Reported measurements

Q: What band gap has been measured for InSb (approximate, 0 K)?
A: 0.24 eV.

Q: What band gap has been measured for ZnIn2S4?
A: 2.2 eV.